formula	diffusion prefactor D0 (experimental) [cm²/s]
MgO (for Fe, 1583 to 1963 K)	0.00032
Ta (Im-3m, bcc, for Ta, 1261 to 2893 K)	0.21
Pd0.7Ag0.3 (for H)	0.0023
Fe0.981Ni0.019 (14C tracer, for C, 773 to 1073 K)	0.3
Ag (dilute Ag-Au alloy, for Au)	0.85
ZnSe (for Cu, 473 to 843 K)	1.7e-05
Ni (Fm-3m, fcc, self-diffusion, for Ni, 1123 to 1373 K)	0.48
Cu (for H, 720 to 1200 K)	0.011
Fe (for C)	0.2
Ca9NaMg(PO4)7 (merrillite, radiogenic 4He, natural meteoritic sample, for He)	0.037
Au (polycrystal, for Au, 973 to 1323 K)	0.091
Pt (fcc, 13.9 at% Cu, for Cu, 1314 to 1674 K)	0.048